Experimental results

composition, source, magnetic order
Pr (hcp), experimental, antiferromagnetic
"CsNiF3 (P63/mmc, BaNiO3 type, three-dimensional order below 2.61 K; ferromagnetic chains)", experimental, antiferromagnetic
Tm2O2SO4 (powder), experimental, antiferromagnetic
CrAs (non-collinear helimagnet), experimental, antiferromagnetic
"Ce0.8(La0.76Y0.24)0.2Sb (Fm-3m, rocksalt, Type I, zero field)", experimental, antiferromagnetic
MnS (alabandite), experimental, antiferromagnetic
"NaCrS2 (R-3m, α-NaFeO2 type, helical, moments perpendicular to [001])", experimental, antiferromagnetic
"Eu (Im-3m, bcc, helical, axis parallel to cube edge)", experimental, antiferromagnetic
CrSBr (layered antiferromagnetism), experimental, antiferromagnetic
Fe3Th, experimental, ferromagnetic
"PrCo12B6 (R-3m, SrNi12B6 type)", experimental, ferromagnetic
"FePt3 (Pm-3m, Cu3Au type, atomically ordered)", experimental, antiferromagnetic
RbMnF3 (G-type), experimental, antiferromagnetic
Gd2Ti2O7, experimental, antiferromagnetic
"Ga0.875Mn0.125As (film, 12.5% Mn doping, optimized annealed film)", experimental, ferromagnetic
NiCl2 (hexagonal), experimental, antiferromagnetic
"Mn3Si (Fm-3m, D0_3, incommensurate)", experimental, antiferromagnetic
"FeF3 (rhombohedral, canted, weak ferromagnet)", experimental, antiferromagnetic
Mn0.6Fe2.4O4, experimental, ferrimagnetic
"NdCo4B (P6/mmm, CeCo4B type)", experimental, ferromagnetic
UGa3, experimental, antiferromagnetic
"Pr0.65Sr0.05Ca0.3MnO3 (Pnma, polycrystal, orthorhombic perovskite, CE-type, charge ordered)", experimental, antiferromagnetic
TmNi2B2C (incommensurate), experimental, antiferromagnetic
"SrTi0.6Co0.4O3 (film, nominal composition, oxygen-deficient film, 300 K)", experimental, ferromagnetic
"HoMo6S8 (re-entrant superconductor, sinusoidally modulated just below ordering temperature)", experimental, ferromagnetic
"NaFeO2 (Pna21, β, weak ferromagnetic moment along b)", experimental, antiferromagnetic
"CrPt3 (Pm-3m, Cu3Au type, atomically ordered)", experimental, ferrimagnetic
"FeCr1.4In0.6S4 (Fd-3m, spinel)", experimental, ferrimagnetic
YbCrO3 (orthorhombic perovskite), experimental, antiferromagnetic
"LaTiO3 (Pnma, orthorhombic, G-type spin order)", experimental, antiferromagnetic
Pr2BaNiO5, experimental, antiferromagnetic
Mn (non-collinear), experimental, antiferromagnetic